Measurements on KAl2AlSi3O10(OH)2 (muscovite, specific gravity) yield a density of 2.8 g/cm³.

By experiment, one obtains for PdS (tetragonal, 298 K) a density of 6.7 g/cm³.

Measurements on HgS (cinnabar, average for natural mineral samples) yield a density of 8.1 g/cm³.

Measurements on AlO(OH) (diaspore) yield a density of 3.4 g/cm³.

Measurements on Al2SiO4F2 (topaz, natural, some OH for F) yield a density of 3.54 g/cm³.

Measurements on NiAs2 (Pnnm, rammelsbergite, specific gravity) yield a density of 7.1 g/cm³.

Measurements on CeO2 (Fm-3m, fluorite) yield a density of 7.13 g/cm³.

Measurements on KAlSi3O8 (K-feldspar) yield a density of 2.56 g/cm³.

Measurements on Al4(PO4)3(OH)3 (trolleite) yield a density of 3.09 g/cm³.

Measurements on U2N3 (P-3m1, β, La2O3 type, X-ray density) yield a density of 12.46 g/cm³.

By experiment, one obtains for SbCl3 (299 K) a density of 3.064 g/cm³.

By experiment, one obtains for Ni2Si (orthorhombic) a density of 7.23 g/cm³.

Measurements on Ge10As10Se80 (amorphous) yield a density of 4.36 g/cm³.

By experiment, one obtains for As (listed as specific gravity) a density of 5.73 g/cm³.

Measurements on Fe4P2S2O17(H2O)12 (destinezite, triclinic) yield a density of 2.27 g/cm³.

By experiment, one obtains for TaB (ceramic, bulk density) a density of 14 g/cm³.

Measurements on NiAs2 (Pnnm, rammelsbergite, 300 K) yield a density of 7.091 g/cm³.

Measurements on Tl2Cl3 yield a density of 5.9 g/cm³.

Measurements on Na2SO3(H2O)7 (monoclinic, listed as specific gravity) yield a density of 1.561 g/cm³.

By experiment, one obtains for ZnAgPS4 (orthorhombic, calculated from X-ray cell) a density of 3.829 g/cm³.

By experiment, one obtains for Ca2B6O11(H2O)13 (inyoite) a density of 1.875 g/cm³.

Measurements on Ni(NH3)6I2 (298 K) yield a density of 2.101 g/cm³.

Measurements on SrBr2 (288 to 298 K) yield a density of 4.22 g/cm³.

Measurements on Ni (commercial-purity type A nickel, before irradiation) yield a density of 8.894 g/cm³.